Experimental results

Experiments find that Mg2Si0.3Sn0.7 (polycrystal, Sb-doped; from T3 term counting one oscillator per formula unit, calorimetric) has a Debye temperature of 232 K.

Experiments find that Hg (solid, mostly from very low temperature heat capacity, calorimetric) has a Debye temperature of 72 K.

Experiment gives Pb (effective value at T near half the Debye temperature, calorimetric) a Debye temperature of 85 K.

Experiment gives Si (crystalline, calorimetric) a Debye temperature of 645 K.

Experiment gives Cu (calorimetric) a Debye temperature of 345 K.

Experiment gives La (low-temperature limit) a Debye temperature of 154 K.

Experiments find that Cu (Fm-3m, fcc, from low-temperature heat capacity, calorimetric) has a Debye temperature of 342 K.

Experiment gives CdGeP2 (I-42d, chalcopyrite) a Debye temperature of 340 K.

Experiment gives Pr (elastic, 0 K) a Debye temperature of 146 K.

Experiment gives CaF2 (for T near half the Debye temperature, calorimetric) a Debye temperature of 470 K.

Experiments find that Pd77.5Si16.5Cu6 (amorphous, metallic glass, from sound velocities, elastic) has a Debye temperature of 249 K.

Experiment gives Cu (low-temperature limit, T to 0 K, calorimetric) a Debye temperature of 342 K.

Experiments find that NaCl (room temperature fit, calorimetric, 298 K) has a Debye temperature of 281 K.

Experiments find that Mg (calorimetric, 0 K) has a Debye temperature of 405 K.

Experiment gives KF a Debye temperature of 336 K.

Experiments find that H2 (hexagonal) has a Debye temperature of 110 K.

Experiments find that Lu (calorimetric, 0 K) has a Debye temperature of 183 K.

Experiment gives YBa2Cu3O7 (C/T vs T^2 fit, T^2 = 40-100 K^2, Schottky part omitted, calorimetric) a Debye temperature of 410 K.

Experiment gives NaCl (Debye fit near T/theta = 0.3, calorimetric) a Debye temperature of 280 K.

Experiment gives Ti (low temperature limit) a Debye temperature of 420 K.

Experiments find that Pb0.884Cd0.116Te (Fm-3m, rocksalt, overall, from mean square displacements, diffraction) has a Debye temperature of 130 K.

Experiments find that Pd (Fm-3m, fcc, bulk value) has a Debye temperature of 273 K.

Experiment gives NaI (Fm-3m, rock salt, from Hill average velocities, elastic, 295 K) a Debye temperature of 157 K.

Experiment gives Y2Fe14B (298 K) a Debye temperature of 429 K.

Experiment gives Zn (low-temperature limit, normal state, calorimetric) a Debye temperature of 308 K.

Experiment gives La0.75Fe3CoSb12 (Im-3, skutterudite, 98% dense, elastic, 298 K) a Debye temperature of 310 K.

Experiment gives Pb (Fm-3m, fcc, 298 K) a Debye temperature of 88 K.

Experiment gives Al (fit of Debye model to heat capacity, calorimetric) a Debye temperature of 398 K.

Experiment gives SrY2O4 (Pnma, ceramic, 98.8% dense, elastic) a Debye temperature of 471 K.

Experiments find that Re (hexagonal, approximate) has a Debye temperature of 430 K.

Experiment gives MgO (Fm-3m, rock salt, from elastic constants, Hill average, elastic, 293 K) a Debye temperature of 941 K.

Experiments find that EuTe (calorimetric) has a Debye temperature of 140 K.